Reported measurements

Experiments find that C (Fd-3m, diamond, Raman mode, TO and LO degenerate at zone centre) has a zone-centre TO phonon of 1330 cm⁻¹.
Experiments find that GaAs (F-43m, zincblende, semi-insulating, 298 K) has a zone-centre TO phonon of 268 cm⁻¹.
Experiments find that MgO (Fm-3m, rocksalt) has a zone-centre TO phonon of 393 cm⁻¹.
Experiment gives NaBr (low temperature) a zone-centre TO phonon of 146 cm⁻¹.
Experiment gives HgSe a zone-centre TO phonon of 130 cm⁻¹.
Experiment gives Si (substrate under annealed oxide film) a zone-centre TO phonon of 520 cm⁻¹.
Experiments find that MgO has a zone-centre TO phonon of 396 cm⁻¹.
Experiments find that LiF has a zone-centre TO phonon of 306 cm⁻¹.
Experiment gives Cd0.95Zn0.05Te (main mode of mixed crystal, 293 K) a zone-centre TO phonon of 140 cm⁻¹.
Experiments find that Si (diamond, bulk, approximate value) has a zone-centre TO phonon of 520 cm⁻¹.
Experiments find that Ge (298 K) has a zone-centre TO phonon of 301 cm⁻¹.
Experiment gives CuI (F-43m, zinc blende, 190 K) a zone-centre TO phonon of 128 cm⁻¹.
Experiment gives MgO (film, polycrystalline film, 85-95 nm, on Al) a zone-centre TO phonon of 400 cm⁻¹.
Experiments find that InN (P63mc, film, 1.2e+18 carriers per cm³, wurtzite, E1, in the basal plane) has a zone-centre TO phonon of 476 cm⁻¹.
Experiments find that CaO (Fm-3m, NaCl type) has a zone-centre TO phonon of 286 cm⁻¹.
Experiments find that NaF (table mostly at 300 K) has a zone-centre TO phonon of 239 cm⁻¹.
Experiments find that Ge (Fd-3m, diamond) has a zone-centre TO phonon of 303 cm⁻¹.
Experiments find that PbSe (film, 8.7e+17 carriers per cm³, p-type epitaxial on NaCl, oscillator fit) has a zone-centre TO phonon of 45 cm⁻¹.
Experiments find that KF has a zone-centre TO phonon of 192 cm⁻¹.
Experiment gives GaP a zone-centre TO phonon of 366 cm⁻¹.
Experiment gives NaCl (Fm-3m, rock-salt, from assignment of second-order Raman spectra) a zone-centre TO phonon of 162 cm⁻¹.
Experiments find that CsI has a zone-centre TO phonon of 61 cm⁻¹.
Experiments find that CdS (F-43m, zincblende) has a zone-centre TO phonon of 246 cm⁻¹.
Experiment gives GaAs (300 K) a zone-centre TO phonon of 268 cm⁻¹.
Experiments find that GaN (P63mc, wurtzite, E1, 300 K) has a zone-centre TO phonon of 559 cm⁻¹.
Experiments find that C (Fd-3m, diamond, unstressed) has a zone-centre TO phonon of 1330 cm⁻¹.
Experiments find that Si (298 K) has a zone-centre TO phonon of 520 cm⁻¹.
Experiment gives CdTe (300 K) a zone-centre TO phonon of 142 cm⁻¹.
Experiments find that Si has a zone-centre TO phonon of 522 cm⁻¹.
Experiments find that CdS (A1 and E1 not separated, 80 K) has a zone-centre TO phonon of 232 cm⁻¹.
Experiment gives CuCl (γ) a zone-centre TO phonon of 165 cm⁻¹.
Experiments find that BaO (Fm-3m, NaCl type) has a zone-centre TO phonon of 132 cm⁻¹.